Experimental results

## KHSO4 (I)
Experimental results
melting point: 492 K

## InCl (β)
Experimental results
melting point: 498 K

## Ni2Al3 (incongruent (peritectic))
Experimental results
melting point: 1410 K

## Eu
Experimental results
melting point: 1100 K

## SiO2 (quartz)
Experimental results
melting point: 1780 K

## K2SO4 (c,I)
Experimental results
melting point: 1340 K

## Al2O3 (IPTS-68 scale)
Experimental results
melting point: 2330 K

## GaP (under its own vapour pressure, 32 atm)
Experimental results
melting point: 1730 K

## ReF6 (cubic)
Experimental results
melting point: 292 K

## Na2B4O7 (triclinic)
Experimental results
melting point: 1010 K

## Ni2Al3 (incongruent, peritectic)
Experimental results
melting point: 1410 K

## Mg (P63/mmc, hcp)
Experimental results
melting point: 924 K

## Ag (commercially pure)
Experimental results
melting point: 1230 K

## N2O4 (solid)
Experimental results
melting point: 262 K

## ZrN
Experimental results
melting point: 3250 K

## CuAu
Experimental results
melting point: 1180 K